Experimental results

formula & method & Curie temperature [K] \\
\hline
GdTiO3 (Pnma) & experiment & 34 \\
(In0.98Cr0.02)2O3 (film, dilute doped oxide, ferromagnetism possibly from impurity phases) & experiment & 900 \\
Ni2MnGa & experiment & 390 \\
Pr0.6Sr0.3Ag0.1MnO3 & experiment & 290 \\
Nd0.5Sr0.5MnO3 (at 0.05 T; charge-ordered antiferromagnetic phase forms below 140 K) & experiment & 260 \\
Mn44Ti4Ni42Sn10 (Fm-3m, polycrystal, L2_1 austenite, austenitic phase, in 1 kOe field) & experiment & 235 \\
La0.7Ca0.2Sr0.1MnO3 & experiment & 308 \\
BaFe12O19 (M-type hexagonal ferrite) & experiment & 723 \\